composition & method & shear modulus [GPa] \\
\hline
Sn (cast) & experiment & 16.97 \\
SiO2 (amorphous, 296 K) & experiment & 31.4 \\
Pt0.678Rh0.322 (20 wt% Rh, 673 K) & experiment & 83.3 \\
CaO & experiment & 81 \\
Cd (single-crystal modulus for specimen axis along the given direction, along 30 deg from c) & experiment & 18.04 \\
MgO & experiment & 131.5 \\
Ta (polycrystal) & experiment & 62.2 \\
Ti (commercial purity) & experiment & 41 \\